As measured, KCl (square of refractive index) is found to have an electronic permittivity of 2.19.